compound & method & magnetic order \\
\hline
CrCl3 (monolayer, easy-plane) & experiment & ferromagnetic \\
Fe2MnO4 (jacobsite) & experiment & ferrimagnetic \\
CoRh2O4 & experiment & antiferromagnetic \\
CoCl2 (metamagnet) & experiment & antiferromagnetic \\
BaMnO3 (8H layered hexagonal) & experiment & antiferromagnetic \\
MnS (fcc magnetic-ion lattice) & experiment & antiferromagnetic \\
GdMo6S8 (Chevrel phase, coexists with superconductivity) & experiment & antiferromagnetic \\
Dy2O2Bi (I4/mmm, polycrystal, ThCr2Si2 type) & experiment & antiferromagnetic \\
Pr3Co11B4 & experiment & ferromagnetic \\
DySb (1.5 K) & experiment & antiferromagnetic \\
CrI3 (R-3, BiI3 type) & experiment & ferromagnetic \\
GdOs4P12 (Im-3, filled skutterudite) & experiment & ferromagnetic \\